(Bi0.5Na0.5)0.94Ba0.06TiO3 (film, effective d33 of substrate-clamped film, non-textured, sol-gel) | experimental | piezoelectric coefficient d33 26 pC/N
Ba0.98Ca0.02Ti0.94Sn0.06O3 (tetragonal, with 0.1 wt% ZnO added) | experimental | piezoelectric coefficient d33 428 pC/N
BaTiO3 (film, perovskite, effective out-of-plane value, saturated, (111)-textured film on Au-buffered Metglas, along [111]) | experimental | piezoelectric coefficient d33 11 pC/N
Sr0.61Ba0.39Nb2O6 (ceramic, tungsten bronze, textured 91%, TGG) | experimental | piezoelectric coefficient d33 80 pC/N